Reported measurements

compound	refractive index (experimental)
AgGaS2 (at 1060 nm, in the basal plane, 293 K)	2.45
Sr0.6Ba0.4Nb2O6 (at 514 nm, in the basal plane)	2.367
GaAs (at 14000 nm)	3.251
HfO2 (film, at 1500 nm, indicative, varies with preparation)	1.971
PbF2 (at 589 nm, 8-coordinated Pb)	1.766
Y4MgSi3O13 (P63/m, at 589 nm, apatite, in the basal plane)	1.82
Cu(IO3)2 (at 589 nm, β, middle principal value)	1.94
KH2PO4 (at 589 nm, tetragonal)	1.5095
CaWO4 (long-wavelength electronic limit n_inf, extrapolated, in the basal plane)	1.884
Cu (film, at 10250 nm)	11
Zn2GeO4 (at 589 nm, along c)	1.802
LaNbO4 (fergusonite, greatest principal value)	2.187
MoO3 (amorphous, film, at 500 nm, as-deposited, oxygen-deficient, sputtered)	2.03
Na0.25Ca0.75Al1.75Si2.25O8 (at 589 nm, bytownite (plagioclase), natural mineral, minor K and Fe, middle principal value)	1.573
CaMnSi2O6 (at 589 nm, johannsenite, least principal value)	1.71
CdSe (long-wavelength electronic limit n_inf, extrapolated, along c)	2.467